Task: give the experimental result for Tl2Ba2CuO6 (I4/mmm, tetragonal I4/mmm).
Answer: unit cell a = 3.9 Å, c = 23.2 Å

Q: What unit cell has been measured for MnB2 (P6/mmm, AlB2 type)?
A: a = 3.01 Å, c = 3.04 Å.

Q: What unit cell has been measured for LaCu2Mg2 (hexagonal)?
A: a = 5.19 Å, c = 19.8 Å.

Task: give the experimental result for Bi2O3 (P-421c, β, metastable phase).
Answer: unit cell a = 7.74 Å, c = 5.63 Å

Q: What unit cell has been measured for Tl2Ba2CaCu2O8?
A: c = 29.3 Å.

Q: What unit cell has been measured for Mg0.75Fe0.20Na0.03Ca0.02Mn0.01SiO3 (bridgmanite (orthorhombic perovskite, Pnma setting), natural meteoritic sample)?
A: a = 5.02 Å, b = 6.9 Å, c = 4.81 Å.

Task: give the experimental result for CaSn(BO3)2 (R-3, G1_1 type).
Answer: unit cell a = 4.86 Å, c = 15.95 Å

Q: What unit cell has been measured for C60 (cubic closest packed (fcc))?
A: a = 14.2 Å.